Experimental results

formula & method & band gap [eV] \\
\hline
GaTe (298 K) & experiment & 1.69 \\
Bi2Te3 (rhombohedral) & experiment & 0.1 \\
KInSnS4 (hexagonal) & experiment & 2.3 \\
CuInS2 (bulk) & experiment & 1.55 \\
GaN (film, direct, extrapolated from squared intensity, EELS) & experiment & 3.26 \\
ZnO (n-type) & experiment & 3.2 \\
Sb2S3 (orthorhombic, 300 K) & experiment & 1.7 \\
ZnS (F-43m, cubic zincblende, direct, low temperature) & experiment & 3.78 \\
Y2S3 (monoclinic) & experiment & 2.58 \\
CuGaS2 (film, spray pyrolysis) & experiment & 2.1 \\
ZnSe (F-43m, zincblende, direct, 298 K) & experiment & 2.64 \\
GaN (film, hexagonal, direct, unintentionally n-type, on sapphire, photoreflectance, 298 K) & experiment & 3.4 \\